Measured properties

Measurements on GaN ((0001) face, AlN on GaN(0001), with AlN) yield a size of the conduction band offset of 1.4 eV. Measurements on In0.53Ga0.47As (with In0.52Al0.48As, In0.52Al0.48As's edge is higher) yield a size of the conduction band offset of 0.5 eV. By experiment, one obtains for Ga0.51In0.49P (disordered GaInP, with GaAs, Ga0.51In0.49P's edge is higher, 298 K) a size of the conduction band offset of 0.22 eV. Measurements on ZnSe (with GaAs, 298 K) yield a size of the conduction band offset of 0.059 eV.